When CsLaSiS4 (orthorhombic, calculated from X-ray cell) is measured, the density is 3.659 g/cm³. When Pb2(SO4)F2 (grandreefite, monoclinic) is measured, the density is 7 g/cm³. Researchers measured Na2BaMnTiB2Si6O20 (tienshanite) and found that its density is 3.29 g/cm³. Researchers measured Na12Ca3Fe2Si12O36 (Pnnm, imandrite, natural mineral, Fe partly substituted by Mn, Ti, Zr) and found that its density is 2.92 g/cm³. When PbO (Pbcm, yellow, orthorhombic (massicot), 303 K) is measured, the density is 9.64 g/cm³. When HgS (metacinnabar) is measured, the density is 7.6 g/cm³. Researchers measured CaFe4(SO4)6(OH)2(H2O)19 (calciocopiapite) and found that its density is 2.22 g/cm³. Researchers measured Ca5Si6O16(OH)2(H2O)7 (Cc, tobermorite-14A, X-ray density) and found that its density is 2.23 g/cm³. Researchers measured KFe4Si3O10(OH)2 (ferriannite) and found that its density is 3.454 g/cm³. Researchers measured LiTaO3 (3m) and found that its density is 7.45 g/cm³. Researchers measured Fe (cubic, 298 K) and found that its density is 7.872 g/cm³. When Cd4SiS6 (monoclinic, calculated from X-ray cell) is measured, the density is 4.422 g/cm³.